In the laboratory, U (Im-3m, γ, for Cu) shows a diffusion prefactor D0 of 0.002 cm²/s.
According to lab measurements, Pd (for Pd) has a diffusion prefactor D0 of 0.2 cm²/s.
In the laboratory, Nb (polycrystal, for Sn, 2123 to 2663 K) shows a diffusion prefactor D0 of 0.14 cm²/s.
In the laboratory, Fe (α, for Ni) shows a diffusion prefactor D0 of 9.9 cm²/s.
In the laboratory, Cu (Arrhenius fit to tabulated D values, for Zn, 873 to 1173 K) shows a diffusion prefactor D0 of 0.31 cm²/s.
According to lab measurements, Cu (for Cd, 1043 to 1343 K) has a diffusion prefactor D0 of 1.27 cm²/s.
In the laboratory, Ni (for H, 653 to 1259 K) shows a diffusion prefactor D0 of 0.0045 cm²/s.
According to lab measurements, Si (for Ga, 1300 to 1600 K) has a diffusion prefactor D0 of 90 cm²/s.
According to lab measurements, GaAs (for Cr) has a diffusion prefactor D0 of 4300 cm²/s.
According to lab measurements, Fe (δ, for Fe, 1688 to 1783 K) has a diffusion prefactor D0 of 1.9 cm²/s.
According to lab measurements, V (for H) has a diffusion prefactor D0 of 0.00052 cm²/s.
In the laboratory, Zn (P63/mmc, hcp, for Zn, in the basal plane, 513 to 691 K) shows a diffusion prefactor D0 of 0.18 cm²/s.
According to lab measurements, InAs (F-43m, zincblende, for In) has a diffusion prefactor D0 of 600000 cm²/s.
In the laboratory, TiAl (γ, Ti-(53-56) at.% Al, for Ti) shows a diffusion prefactor D0 of 0.0143 cm²/s.
According to lab measurements, Nb0.8Ti0.2 (chemical interdiffusion, smoothed against composition, for Nb, 1273 to 1863 K) has a diffusion prefactor D0 of 0.0025 cm²/s.
In the laboratory, Fe0.9236Si0.0764 (for Fe, 1173 to 1373 K) shows a diffusion prefactor D0 of 1.38 cm²/s.
In the laboratory, Nb (for Co) shows a diffusion prefactor D0 of 0.74 cm²/s.
In the laboratory, PbSe (1e+18 carriers per cm³, for Se) shows a diffusion prefactor D0 of 2.1e-05 cm²/s.
In the laboratory, Au (chemical diffusion, 0-8.77 at% Ag, for Ag, 1079 to 1290 K) shows a diffusion prefactor D0 of 0.0242 cm²/s.
According to lab measurements, Si (intrinsic, substitutional dopant, for Bi) has a diffusion prefactor D0 of 1.08 cm²/s.
In the laboratory, Tl (polycrystal, beta, for Ag, 503 to 583 K) shows a diffusion prefactor D0 of 0.042 cm²/s.
In the laboratory, Ti (polycrystal, β, lower-energy term of two, for Mn, 1173 to 1873 K) shows a diffusion prefactor D0 of 0.0061 cm²/s.
In the laboratory, Lu2O3 (for O, 1293 to 1573 K) shows a diffusion prefactor D0 of 0.000188 cm²/s.
According to lab measurements, Ag2O (for Ag, 293 to 433 K) has a diffusion prefactor D0 of 5.4e-08 cm²/s.
In the laboratory, Si (for Au) shows a diffusion prefactor D0 of 0.0095 cm²/s.
According to lab measurements, Ti (solid solution, for C, 1373 to 1873 K) has a diffusion prefactor D0 of 0.00302 cm²/s.
In the laboratory, Ni (dilute concentration, for D) shows a diffusion prefactor D0 of 0.0053 cm²/s.
According to lab measurements, Pu (β, for Pu, 408 to 454 K) has a diffusion prefactor D0 of 0.0169 cm²/s.
According to lab measurements, Pd81Si19 (amorphous, for Ag) has a diffusion prefactor D0 of 2e-06 cm²/s.
In the laboratory, Si (neutral-defect contribution to intrinsic diffusivity, for P) shows a diffusion prefactor D0 of 3.85 cm²/s.
According to lab measurements, Ag0.883In0.117 (for In, 846 to 1161 K) has a diffusion prefactor D0 of 0.566 cm²/s.
In the laboratory, Fe (γ, for Co, 1333 to 1673 K) shows a diffusion prefactor D0 of 0.029 cm²/s.